Laboratory data

Ge (for Sb) | experimental | defect level below the conduction band 10 meV
Ge (donor, ground state 1s(A1), for Bi) | experimental | defect level below the conduction band 13 meV